According to lab measurements, Sn (I41/amd, white, 298 K) has a standard entropy of 51.6 J/(mol K).
In the laboratory, Pu (α, primitive monoclinic, 298 K) shows a standard entropy of 54.461 J/(mol K).
In the laboratory, MnMoO4 (C2/m, 298 K) shows a standard entropy of 136 J/(mol K).
In the laboratory, BiBr3 (298 K) shows a standard entropy of 190.4 J/(mol K).
According to lab measurements, Na2TiO3 (cubic, 298 K) has a standard entropy of 121.6 J/(mol K).
According to lab measurements, KMg3AlSi3O10(OH)2 (phlogopite, 298 K) has a standard entropy of 325 J/(mol K).
According to lab measurements, NaVO3 (298 K) has a standard entropy of 113.68 J/(mol K).
According to lab measurements, KO2 (298 K) has a standard entropy of 122 J/(mol K).
In the laboratory, Te2O5 (298 K) shows a standard entropy of 132.7 J/(mol K).
According to lab measurements, Hf (298 K) has a standard entropy of 43.58 J/(mol K).
According to lab measurements, C (graphite, 298 K) has a standard entropy of 5.686 J/(mol K).
In the laboratory, Ca (298.15 K) shows a standard entropy of 41.2 J/(mol K).